Reported measurements

formula, source, magnetic order
"CoFeMnNiAl (ordered bcc, as-cast, arc-melted)", lab-measured, ferromagnetic
"DyFeO3 (Pnma, orthorhombic perovskite, with weak ferromagnetism)", lab-measured, antiferromagnetic
"Tb (P63/mmc, hcp, helical antiferromagnet at intermediate temperatures)", lab-measured, ferromagnetic
"FeGe2 (I4/mcm, δ, C16 (CuAl2 type), with parasitic ferromagnetism)", lab-measured, antiferromagnetic
CrCs2Cl5(H2O)4, lab-measured, antiferromagnetic
"Zn0.9Mn0.1O (film, grown at 650 C, 0.1 Torr oxygen)", lab-measured, ferromagnetic
Fe1.05Te (4.2 K), lab-measured, antiferromagnetic
NaFeF4, lab-measured, antiferromagnetic
Pt0.4Mn0.6, lab-measured, antiferromagnetic
Ru2MnGe (Heusler), lab-measured, antiferromagnetic
NiF2 (body-centered tetragonal), lab-measured, antiferromagnetic
UN1.59 (body-centred cubic), lab-measured, antiferromagnetic